Task: give the experimental result for TiN (Fm-3m, NaCl type, microhardness).
Answer: Vickers hardness 2050 kgf/mm²

Q: What Vickers hardness has been measured for Cu0.71Zn0.29 (polycrystal, 70/30 brass, annealed)?
A: 66 kgf/mm².

Q: What Vickers hardness has been measured for Si3N4 (ceramic, hot isostatic pressed, load 500 g)?
A: 1530 kgf/mm².

Q: What Vickers hardness has been measured for Ni0.775W0.225 (film, electrodeposited amorphous, then annealed 24 h at 723 K, 8.2 nm grains)?
A: 997 kgf/mm².

Q: What Vickers hardness has been measured for ZrO2 (ceramic, approximate)?
A: 1500 kgf/mm².

Task: give the experimental result for Cu2O (298 K).
Answer: Vickers hardness 160 kgf/mm²

Task: give the experimental result for Rh (1348 K).
Answer: Vickers hardness 47 kgf/mm²

Task: give the experimental result for WC.
Answer: Vickers hardness 1600 kgf/mm²

Task: give the experimental result for MgZn (second-phase crystals in Mg alloy, 423 K).
Answer: Vickers hardness 234 kgf/mm²

Task: give the experimental result for Pu19Ru.
Answer: Vickers hardness 160 kgf/mm²

Q: What Vickers hardness has been measured for ZnO (oxide of zinc)?
A: 200 kgf/mm².

Q: What Vickers hardness has been measured for U (polycrystal, α, alpha-rolled, transverse specimen, 10-15 kg load)?
A: 220 kgf/mm².

Q: What Vickers hardness has been measured for Pd0.95Rh0.05 (before hydrogen cycling)?
A: 52 kgf/mm².

Q: What Vickers hardness has been measured for Ni (polycrystal, commercially pure, annealed at 800 C for 1 h)?
A: 88 kgf/mm².

Task: give the experimental result for ZrC.
Answer: Vickers hardness 2840 kgf/mm²

Q: What Vickers hardness has been measured for CrB2 (hexagonal, microhardness, 50 g load)?
A: 1700 kgf/mm².